Laboratory data

compound & method & refractive index \\
\hline
Cr (at 275 nm) & experiment & 1.6 \\
MgSiO3 (at 589 nm, clinoenstatite, greatest principal value) & experiment & 1.7 \\
CaSO4 (at 589 nm, anhydrite III, middle principal value) & experiment & 1.5 \\
FeSO4(OH)(H2O)2 (at 589 nm, butlerite, greatest principal value) & experiment & 1.7 \\
SnSe2 (along c) & experiment & 2.9 \\
Na2Ca(CO3)2 (at 589 nm, zemkorite, natural, K-bearing, in the basal plane) & experiment & 1.5 \\
Na2BeSi2O6 (at 589 nm, chkalovite, single listed index) & experiment & 1.5 \\
Al2SiO5 (at 589 nm, sillimanite (fibrolite), greatest principal value) & experiment & 1.7 \\
C (Fd-3m, diamond, long-wavelength limit, below the gap, 300 K) & experiment & 2.4 \\
PbO (P4/nmm, at 671 nm, litharge, lithium line, in the basal plane) & experiment & 2.7 \\
PbTe (film, approximate, infrared) & experiment & 5.6 \\
KAlSi3O8 (at 589 nm, orthoclase, monoclinic, least principal value) & experiment & 1.5 \\